Table 1. Gap of some solids
Material	E_g (eV)
GaAs0.5Sb0.5	0.81
cadmium diarsenide (CdAs2)	1.0